Laboratory data

When Cu4Zn8(TeO3)3(OH)18 (P6322, quetzalcoatlite) is measured, the unit cell is a = 10.097 Å, c = 4.944 Å.

Researchers measured Eu2TiO4 (powder, K2NiF4 type, orthorhombically distorted) and found that its unit cell is a = 3.88 Å.

When Al(BH4)3(NH3) (monoclinic) is measured, the unit cell is a = 11.147 Å, b = 11.417 Å, c = 11.974 Å.

Researchers measured Li4Ti5O12 (Fd-3m, spinel, approximate value) and found that its unit cell is a = 8.356 Å.

Researchers measured Yb0.82Tm0.18S (Fm-3m, film, NaCl type) and found that its unit cell is a = 5.66 Å.

When HgAl2Se4 is measured, the unit cell is c = 10.72 Å.

When MgZnTiO4 (Fd-3m, powder, spinel) is measured, the unit cell is a = 8.44 Å.

Researchers measured Bi4PrNb3O15 (Aurivillius m=1.5, orthorhombic) and found that its unit cell is a = 5.464 Å, b = 5.466 Å.

When Ca0.89Sr0.11C2O4(H2O) (powder, whewellite) is measured, the unit cell is a = 6.312 Å, b = 14.654 Å, c = 10.176 Å.

Researchers measured K3WOS3Cl and found that its unit cell is a = 12.507 Å, b = 6.317 Å, c = 12.371 Å.

When GdTiO3 (orthorhombic, Pbnm, 298 K) is measured, the unit cell is a = 5.393 Å, b = 5.691 Å, c = 7.664 Å.

When LiFe(PO4)(OH) (tavorite) is measured, the unit cell is a = 5.138 Å, b = 5.307 Å, c = 7.442 Å.

When Co1.7Fe0.6Ti0.7O4 (Fd-3m, spinel) is measured, the unit cell is a = 8.436 Å.

Researchers measured Pr(OH)3 (hexagonal) and found that its unit cell is a = 6.45 Å, c = 3.77 Å.

Researchers measured Cu12Sb4S13 (I-43m, tetrahedrite) and found that its unit cell is a = 10.391 Å.

Researchers measured ZrC0.7 (298 K) and found that its unit cell is a = 4.684 Å.

When YbH2.5 (β (cubic, fluorite-derived), 300 K) is measured, the unit cell is a = 5.192 Å.

When CaS is measured, the unit cell is a = 5.683 Å.

Researchers measured LaB6 (Pm-3m, CaB6 type) and found that its unit cell is a = 4.145 Å.

When YBa2Cu3O7 (orthorhombic, 298 K) is measured, the unit cell is a = 3.82 Å, b = 3.88 Å, c = 11.672 Å.

Researchers measured Na4CaAl12(PO4)8(OH)18(H2O)6 (wardite) and found that its unit cell is a = 7.05 Å, c = 18.92 Å.

When Zn4Si2O7(OH)2(H2O) (hemimorphite) is measured, the unit cell is a = 10.72 Å, b = 8.4 Å, c = 5.12 Å.

Researchers measured CoFe2O4 (Fd-3m, spinel) and found that its unit cell is a = 8.355 Å.

Researchers measured TbSc3(BO3)4 (R-3, calcite-type superstructure, nominal starting composition) and found that its unit cell is a = 4.773 Å, c = 15.48 Å.

Researchers measured Ni3In (P63/mmc, DO19) and found that its unit cell is a = 5.33 Å, c = 4.25 Å.

When Y1.5La1.5Si1.75Se7 (hexagonal) is measured, the unit cell is a = 10.597 Å, c = 6 Å.

When Ta (Im-3m, bcc, 293 K) is measured, the unit cell is a = 3.306 Å.

When Sc4Cl6B is measured, the unit cell is a = 11.741 Å, b = 12.187 Å, c = 3.599 Å.

Researchers measured LiTiO2 (Fm-3m, disordered NaCl type) and found that its unit cell is a = 4.14 Å.

Researchers measured KAlSi3O8 (microcline) and found that its unit cell is a = 8.643 Å, b = 12.929 Å, c = 7.19 Å.

Researchers measured Pb4Cu4Te2O11(SO4)2(OH)2(H2O) (flaggite) and found that its unit cell is a = 9.561 Å, b = 9.976 Å, c = 10.445 Å.

When Rh0.7Cr0.3 (ε hcp, quenched from 900 C) is measured, the unit cell is a = 2.687 Å, c = 4.287 Å.